Reported measurements

Measurements on Dy0.36Er0.24Gd0.4Co2 (F-43m, polycrystal, cubic C15 superstructure, upper of two magnetic transitions, in 0.03 T) yield a Curie temperature of 264 K.
By experiment, one obtains for UAlIr (P-62m, Fe2P type (C22)) a Curie temperature of 64 K.
By experiment, one obtains for EuB6 (approximate) a Curie temperature of 12 K.
By experiment, one obtains for La0.7Ba0.3MnO3 a Curie temperature of 343 K.
Measurements on UPtAl (P-62m, ZrNiAl type) yield a Curie temperature of 42.5 K.
Measurements on La0.4Bi0.3Sr0.3MnO3 yield a Curie temperature of 191 K.
By experiment, one obtains for ErMn2 (P63/mmc, hexagonal Laves C14) a Curie temperature of 25 K.
By experiment, one obtains for Co0.045Pd0.955 (mean of Gaussian distribution of Curie temperatures) a Curie temperature of 183 K.
By experiment, one obtains for EuOs4P12 (Im-3, filled skutterudite) a Curie temperature of 15 K.
Measurements on Fe0.942Si0.058 yield a Curie temperature of 1015 K.
By experiment, one obtains for ZnCMn3 (perovskite type) a Curie temperature of 353 K.
Measurements on Ni94.9Co1.0Si4.1 (polycrystal) yield a Curie temperature of 516 K.
Measurements on Rb2CrCl4 (I4/mmm, K2NiF4 type) yield a Curie temperature of 57 K.
By experiment, one obtains for MnCr2O4 a Curie temperature of 42 K.
By experiment, one obtains for La0.64Ca0.36MnO3 (approximate value) a Curie temperature of 250 K.
Measurements on Fe76Pd4B20 (amorphous, melt-spun metallic glass) yield a Curie temperature of 753 K.
Measurements on Mn4N yield a Curie temperature of 745 K.
By experiment, one obtains for Cu1.5Mn1.5O4 (spinel) a Curie temperature of 80 K.
By experiment, one obtains for Fe3O4 (Fd-3m, inverse spinel, approximate) a Curie temperature of 850 K.
Measurements on EuS0.9955Cl0.0045 (Fm-3m, rock-salt) yield a Curie temperature of 24 K.
Measurements on GdFe11Ti (I4/mmm, ThMn12 type) yield a Curie temperature of 607 K.
By experiment, one obtains for Mn3SbN (P4/mmm, tetragonal antiperovskite, ferrimagnetic, first-order transition) a Curie temperature of 353 K.
Measurements on MnV0.02CoGe0.99 (P63/mmc, polycrystal, Ni2In type, melt-spun ribbon) yield a Curie temperature of 252 K.
By experiment, one obtains for TbNi4B a Curie temperature of 18.1 K.